Reported measurements

[experimental] Ga2O3: density = 5.88 g/cm³
[experimental] Mn2Ru(CN)6(H2O)8 (monoclinic, directly measured density): density = 1.9 g/cm³